Measured properties

YRu3B2 (P6/mmm, hexagonal CeCo3B2 type) by measurement -> unit cell a = 5.471 Å